Another example is Cd3In2Te6, with a band gap of 1.16 eV.

Zn5In2S8 is characterized by a band gap of about 2.84 eV.